## MgSO4 (298.15 K)
Experimental results
heat capacity: 23 cal/(mol K)

## CaSO4 (soluble β, 298 K)
Experimental results
heat capacity: 24 cal/(mol K)